Cu0.75Ni0.25 is a metallic conductor, and has no band gap. Bi₃Ni is a metallic conductor, and has no band gap.